Measured properties

compound, source, refractive index
"BaBe(PO4)F (P1, at 589 nm, babefphite, least principal value)", measured, 1.629
"Be3Al2Si6O18 (at 589 nm, beryl, flux-grown synthetic emerald, along c)", measured, 1.561
"SiO2 (amorphous, at 564 nm, glass)", measured, 1.459
"CaB2Si2O8 (at 671 nm, danburite, middle principal value)", measured, 1.634